{"formula": "CsLa(SO4)2(H2O)4 (P21/c, at 435 nm, least principal value)", "source": "measured", "refractive index": 1.538}
{"formula": "Y3Al5O12 (at 628 nm, garnet)", "source": "measured", "refractive index": 1.8347}
{"formula": "ZrSiO4 (at 589 nm, zircon, high-type zircon, along c)", "source": "measured", "refractive index": 1.984}
{"formula": "K2Fe(SO4)2(H2O)6 (at 486 nm, greatest principal value)", "source": "measured", "refractive index": 1.5041}
{"formula": "InP (F-43m, at 918 nm, zincblende)", "source": "measured", "refractive index": 3.45}
{"formula": "Al6Si2O13 (at 589 nm, mullite, greatest principal value)", "source": "measured", "refractive index": 1.668}
{"formula": "GaAs (at 600 nm)", "source": "measured", "refractive index": 3.914}
{"formula": "NaNO2 (orthorhombic, middle principal value)", "source": "measured", "refractive index": 1.425}
{"formula": "MoS2 (monolayer, at 410 nm)", "source": "measured", "refractive index": 2.6189}
{"formula": "Mg3Al2(SiO4)3 (Ia-3d, at 589 nm, pyrope garnet, approximate, natural mineral)", "source": "measured", "refractive index": 1.7}
{"formula": "MgF2 (film, at 1550 nm)", "source": "measured", "refractive index": 1.34}
{"formula": "KNbO3 (at 633 nm, greatest principal value)", "source": "measured", "refractive index": 2.33}
{"formula": "FePO4(H2O)2 (at 589 nm, middle principal value)", "source": "measured", "refractive index": 1.732}
{"formula": "Be2(OH)BO3 (Pbca, at 589 nm, hambergite, greatest principal value)", "source": "measured", "refractive index": 1.6311}
{"formula": "K2Ca4Al8(PO4)8(OH)10(H2O)9 (at 589 nm, englishite, least principal value)", "source": "measured", "refractive index": 1.57}
{"formula": "Ca6Al2(SO4)3(OH)12(H2O)26 (P31c, at 589 nm, ettringite, along c)", "source": "measured", "refractive index": 1.459}